dimagnesium silicate
Energy gap: 8.7 eV

pentavanadium trisilicide (V₅Si₃)
Energy gap: 0 eV

pentaniobium trisilicide
Energy gap: 0 eV

Li₂BaSiSe₄
Energy gap: 2.47 eV